Values from experiment

Pb3Zn3TeO6(PO4)2 (P321, trigonal, X-ray density) was studied experimentally, and its density equals 6.469 g/cm³. As measured, HfO2 (P21/c, monoclinic, baddeleyite type, 298 K) is found to have a density of 10.108 g/cm³. As measured, CaAl2Si2O7(OH)2(H2O) (lawsonite) is found to have a density of 3.1 g/cm³. KBH4 was studied experimentally, and its density equals 1.21 g/cm³. As measured, PbO (massicot) is found to have a density of 9.6 g/cm³. Ni0.78Cr0.22 (Chromel A, composition converted from weight percent) was studied experimentally, and its density equals 8.4 g/cm³. W2C (hexagonal) was studied experimentally, and its density equals 17.2 g/cm³. As measured, MnO(OH) (monoclinic) is found to have a density of 4.2 g/cm³.